Table 7. Band gap of some solids
Material	E_g (eV)
Ru2Si3 (orthorhombic)	1.08
Y4Si3S12	2.5
SmPt2Si2	0
Ta2Si	0